Reported measurements

GaAs (in the THz range) | measured | refractive index 3.63
BaZnF4 (at 1060 nm, along a) | measured | refractive index 1.507
Ca2FeMn4Zn2Si2O10(OH)8 (C2, at 589 nm, franklinfurnaceite, least principal value) | measured | refractive index 1.792
LiAlSiO4 (at 589 nm, orthorhombic, least principal value) | measured | refractive index 1.575
CaZn11(UO2)(CO3)3(OH)20(H2O)4 (at 589 nm, znucalite, middle principal value) | measured | refractive index 1.6
GdF3 (at 589 nm, least principal value) | measured | refractive index 1.565
KBr | measured | refractive index 1.53
BaSO4 (Pnma, at 589 nm, baryte, natural, about 2% Sr, middle principal value) | measured | refractive index 1.6369
PbCrO4 (P21/c, at 589 nm, crocoite, middle principal value) | measured | refractive index 2.37
Na6H2Ti(SiO3)6 (at 589 nm, kazakovite, along c) | measured | refractive index 1.625
K2Na4Ca3Ti2Be4Si12O38 (Fddd, odintsovite, white light, least principal value) | measured | refractive index 1.63
K2CrO4 (at 589 nm, middle principal value) | measured | refractive index 1.7245
Ag2SO4 (Fddd, at 589 nm, orthorhombic, least principal value) | measured | refractive index 1.7583
Ge (amorphous, film, before annealing, approximate, low-energy (long-wavelength) limit) | measured | refractive index 4.4
CdTe (at 13780 nm) | measured | refractive index 2.6482
Fe2(PO4)(OH) (P21/c, at 589 nm, wolfeite, natural crystal, minor Mn, greatest principal value) | measured | refractive index 1.746
Cu(UO2)2(AsO4)2(H2O)8 (P42/n, at 589 nm, metazeunerite, along c) | measured | refractive index 1.626
Sr0.6Ba0.4Nb2O6 (tetragonal tungsten bronze, along c) | measured | refractive index 2.27
CaCO3 (R-3c, at 1600 nm, calcite, relative to air, in the basal plane, 293 K) | measured | refractive index 1.6318
Ca2Mg5Si8O22(OH)2 (C2/m, at 589 nm, tremolite, greatest principal value) | measured | refractive index 1.627
BaF2 (wavelength not clearly stated) | measured | refractive index 1.475
(NH4)2SiF6 (P-3m1, at 589 nm, bararite, along c) | measured | refractive index 1.391
FeCO3 (at 589 nm, siderite, in the basal plane) | measured | refractive index 1.87
Fe2O3(SO3)4(H2O)9 (at 589 nm, rhomboclase, single tabulated index) | measured | refractive index 1.551